Laboratory data

When Fe2O3 is measured, the work function is 5.4 eV.